Measured properties

By experiment, one obtains for Cs2NaHoCl6 (fit 15-80 K) a Curie-Weiss temperature of -1.66 K.
Measurements on ErP (Fm-3m, NaCl type) yield a Curie-Weiss temperature of 0 K.